Laboratory data

- Ge (for Li): activation energy of diffusion (lab-measured) 11.8 kcal/mol
- KAl2(AlSi3O10)(OH)2 (muscovite, radiogenic argon release, for Ar): activation energy of diffusion (lab-measured) 85 kcal/mol
- SiO2 (amorphous, vitreous silica, Infrasil fused quartz, for Na, 846 to 1273 K): activation energy of diffusion (lab-measured) 21.1 kcal/mol
- Ni0.4728Ga0.5272 (polycrystal, for Ni, 1083 to 1384 K): activation energy of diffusion (lab-measured) 45.8 kcal/mol
- Pb (for Cd, 423 to 603 K): activation energy of diffusion (lab-measured) 21.2 kcal/mol
- Fe0.858Mn0.142 (γ, 0.02 wt% C, for Mn, 1353 to 1723 K): activation energy of diffusion (lab-measured) 65.4 kcal/mol
- Fe (α, chemical diffusion, 1.9-3.6 at.% Mo, for Mo, 1203 to 1533 K): activation energy of diffusion (lab-measured) 57.7 kcal/mol
- Cu (polycrystal, for V, 953 to 1343 K): activation energy of diffusion (lab-measured) 51.39 kcal/mol
- Au0.525Cd0.475 (for Au, 643 to 843 K): activation energy of diffusion (lab-measured) 28.1 kcal/mol
- Sn (for Cd, along [100], 463 to 498 K): activation energy of diffusion (lab-measured) 27 kcal/mol
- Sn (for Sn, along [100], 451 to 495 K): activation energy of diffusion (lab-measured) 23.3 kcal/mol
- Zr (polycrystal, β, for Mo, 1173 to 1908 K): activation energy of diffusion (lab-measured) 35.2 kcal/mol
- Cu (fcc, for Zn): activation energy of diffusion (lab-measured) 45.6 kcal/mol
- Cu0.601Ni0.091Zn0.308 (polycrystal, for Zn, 973 to 1173 K): activation energy of diffusion (lab-measured) 41.4 kcal/mol
- Ti (polycrystal, beta, for Be, 1188 to 1573 K): activation energy of diffusion (lab-measured) 40.2 kcal/mol
- Fe (Im-3m, α, δ, ferromagnetic state, for Fe, 911 to 1041 K): activation energy of diffusion (lab-measured) 60.7 kcal/mol
- U (γ, chemical diffusion, up to solubility limit, for Ce, 1073 to 1273 K): activation energy of diffusion (lab-measured) 66.4 kcal/mol
- Fe (Im-3m, δ, fully dense, for P, 1643 to 1673 K): activation energy of diffusion (lab-measured) 55 kcal/mol
- Fe0.937Si0.063 (polycrystal, for Fe, 1073 to 1573 K): activation energy of diffusion (lab-measured) 54.9 kcal/mol
- Mg (for Mg, in the basal plane, 740 to 908 K): activation energy of diffusion (lab-measured) 32.5 kcal/mol
- Sm2O3 (self-diffusion, 99.998% pure, for O): activation energy of diffusion (lab-measured) 21.3 kcal/mol
- CoFe (polycrystal, α, for Fe, 1068 to 1218 K): activation energy of diffusion (lab-measured) 55 kcal/mol
- Cu (Fm-3m, fcc, for H, 723 to 1188 K): activation energy of diffusion (lab-measured) 9.286 kcal/mol
- Cd (for Cd): activation energy of diffusion (lab-measured) 19.7 kcal/mol